Reported measurements

composition	band gap (lab-measured) [eV]
Cu2BaGeS4 (trigonal)	2.49
ZnGa2Se4 (approximate; structure uncertain, 298 K)	2.2
Ba0.5Sr0.5Nb2O6 (indirect, with tail to 2.6 eV, photoelectrolysis quantum efficiency)	3.4
Mg3Sb2 (hexagonal, 0 K)	0.82
Ru2Si3 (orthorhombic, from intrinsic conduction, high-temperature resistivity)	1.08
Nb2O5 (U3O8 type)	3.3
AlP (F-43m, zincblende, indirect, 300 K)	2.43
ZnP2 (β, direct, forbidden transition, E perpendicular to c, optical absorption)	1.6